- C (diamond, acceptor, natural diamond, for B): defect level above the valence band (measured) 0.368 eV
- GaP (F-43m, acceptor, for Cd): defect level above the valence band (measured) 0.102 eV
- InP (film, hole trap, thermal activation energy, tentative assignment, for Mg-related complex): defect level above the valence band (measured) 0.4 eV
- CdTe (acceptor, second ionisation level (-/2-), for Cd vacancy): defect level above the valence band (measured) 0.43 eV